Laboratory data

- FeSO4: density (measured) 3.7 g/cm³
- TaBr4 (orthorhombic, X-ray density): density (measured) 5.9 g/cm³
- Te (403 K): density (measured) 6.213 g/cm³
- Lu2C3 (I-43d, Pu2C3 type, X-ray density; prepared at 70 kbar, 1300 C): density (measured) 9.88 g/cm³
- PbWO4 (Y-doped scintillator): density (measured) 8.3 g/cm³
- NH4BF4: density (measured) 1.85 g/cm³
- SiO2 (tridymite): density (measured) 2.2 g/cm³
- CoBe5: density (measured) 3.446 g/cm³
- AlPO4 (α-quartz type, 298 K): density (measured) 2.618 g/cm³
- W (specific gravity): density (measured) 19.3 g/cm³
- Ca5(SiO4)2CO3 (P21/c, spurrite, calculated from X-ray cell): density (measured) 3.025 g/cm³
- Pb4Cu4Cl8(OH)8(H2O) (cumengite, tetragonal): density (measured) 4.7 g/cm³
- Ti3SiC2: density (measured) 4.52 g/cm³
- Na3MgB5O10 (Pbca, calculated from X-ray cell): density (measured) 2.332 g/cm³
- Eu3Al2P4 (X-ray density, 200 K): density (measured) 4.858 g/cm³
- Ca2ThSi8O20 (ekanite, optically isotropic sample): density (measured) 3.28 g/cm³
- Al (polycrystal, hard-drawn wire): density (measured) 2.7 g/cm³
- Al2SiO5 (andalusite, 298 K): density (measured) 3.145 g/cm³
- PbWO4 (I41/a, scheelite, X-ray density): density (measured) 8.23 g/cm³
- Ge (diamond, 298 K): density (measured) 5.32 g/cm³
- Sn (I41/amd, white tin, 300 K): density (measured) 7.279 g/cm³
- Al2O3 (ceramic, sintered ceramic, small oxide sintering-aid addition): density (measured) 3.981 g/cm³
- Al23O27N5 (Fd-3m, ceramic, spinel, transparent, fully dense): density (measured) 3.68 g/cm³
- TiB2 (particulate reinforcement): density (measured) 4.5 g/cm³
- LiAlSi4O10 (petalite): density (measured) 2.385 g/cm³
- HoSF (P63/mmc, hexagonal β): density (measured) 6.16 g/cm³
- Ho3Fe5O12 (Ia-3d, garnet): density (measured) 6.77 g/cm³
- K2MnF5(H2O) (P21/m): density (measured) 2.79 g/cm³
- Cu8Bi12S22 (C2/m, hodrushite): density (measured) 6.35 g/cm³
- HAl(UO2)4(AsO4)4(H2O)40 (arsenuranospathite, pseudotetragonal, calculated from X-ray cell): density (measured) 2.54 g/cm³
- Cr3Ga4 (C2/m, Fe3Ga4 type, monoclinic): density (measured) 7.01 g/cm³
- CdS (P63mc, greenockite): density (measured) 4.8 g/cm³